compound & method & heat capacity [J/(mol K)] \\
\hline
Be3N2 (Ia-3, α, Mn2O3 type) & experiment & 67.2 \\
Ca & experiment & 25.51 \\
MgB2 (300 K) & experiment & 48 \\
La2O3 & experiment & 108.77 \\